Task: give the experimental result for Pb (isothermal, converted from adiabatic elastic data, 447 K).
Answer: bulk modulus 37 GPa

Task: give the experimental result for MnO (Fm-3m, manganosite, isothermal).
Answer: bulk modulus 148 GPa

Q: What bulk modulus has been measured for Fe2SiO4 (adiabatic, isotropic average, 700 K)?
A: 129 GPa.

Task: give the experimental result for SrO (Fm-3m, rock salt, isothermal, 300 K).
Answer: bulk modulus 82 GPa

Q: What bulk modulus has been measured for SiO2 (P42/mnm, stishovite, isothermal, 298 K)?
A: 306 GPa.

Q: What bulk modulus has been measured for C (diamond)?
A: 443 GPa.

Task: give the experimental result for Co2SiO4 (Fd-3m, powder, spinel).
Answer: bulk modulus 210 GPa

Task: give the experimental result for H2O (ice, isothermal, 273 K).
Answer: bulk modulus 7.7 GPa

Q: What bulk modulus has been measured for U?
A: 115 GPa.

Q: What bulk modulus has been measured for LiBr (Fm-3m, NaCl structure)?
A: 24 GPa.

Task: give the experimental result for BaSO4.
Answer: bulk modulus 63 GPa

Task: give the experimental result for Fe2SiO4 (Fd-3m, spinel, isothermal).
Answer: bulk modulus 192 GPa

Task: give the experimental result for Cr2FeO4 (adiabatic, 298 K).
Answer: bulk modulus 204 GPa

Q: What bulk modulus has been measured for Te0.068Se0.932 (amorphous)?
A: 9.9 GPa.

Q: What bulk modulus has been measured for Al?
A: 78 GPa.

Task: give the experimental result for Os (hexagonal, helium pressure medium).
Answer: bulk modulus 395 GPa